Values from experiment

| composition | unit cell, lab-measured |
|---|---|
| Ta | a = 3.3 Å |
| NaWO3 (E2_1 (perovskite type), listed as cubic) | a = 3.84 Å |
| Ba3Si6O12N2 (P-3) | a = 7.5 Å, c = 6.5 Å |
| ScCuS2 (trigonal) | a = 3.73 Å, c = 6.1 Å |